compound & method & unit cell \\
\hline
Sr2MnO4 (I4/mmm, β, K2NiF4 type) & experiment & a = 3.787 Å, c = 12.496 Å \\
ErVB4 (YCrB4 type, 298 K) & experiment & b = 11.55 Å \\
LaMn2O4 (powder, CaFe2O4 type) & experiment & a = 3.88 Å, b = 10.09 Å, c = 10.05 Å \\
Mn3O4 (spinel, face-centred spinel cell) & experiment & a = 8.13 Å \\
Al5.65Si0.35O9.175 (mullite) & experiment & a = 7.739 Å, b = 7.611 Å, c = 2.918 Å \\
Pd3Zr (P63/mmc, D0_24) & experiment & a = 5.612 Å, c = 9.232 Å \\
Cu2ZnSiS4 (orthorhombic, wurtzite-derived) & experiment & a = 7.436 Å \\
TeMo5O16 (β, orthorhombic, approximate value) & experiment & b = 7.2 Å \\
Fe21Mo2C6 (Fm-3m, Cr23C6 type) & experiment & a = 10.63 Å \\
LiDyP2Se6 & experiment & a = 6.678 Å, b = 7.32 Å, c = 9.586 Å \\
Cu3SnS4 (I-42m, kuramite) & experiment & a = 5.445 Å, c = 10.75 Å \\
ErH2 (β) & experiment & a = 5.126 Å \\